Q: What piezoelectric coefficient d33 has been measured for BaTiO3 (orthorhombic, engineered domain configuration, [111]c poled, field below 10 kV/cm, maximum vs temperature, along [111], 203 K)?
A: 260 pC/N.

Q: What piezoelectric coefficient d33 has been measured for Pb0.6Bi0.4Ti0.75Zn0.15Fe0.1O3 (ceramic, tetragonal perovskite, approximate, poled at 180 C and 7 kV/mm)?
A: 2 pC/N.

Q: What piezoelectric coefficient d33 has been measured for Na0.5Bi0.5TiO3 (ceramic, 298 K)?
A: 63 pC/N.

Q: What piezoelectric coefficient d33 has been measured for Pb(Zn0.3033Nb0.6067Ti0.09)O3 (morphotropic phase boundary composition, 298 K)?
A: 1570 pC/N.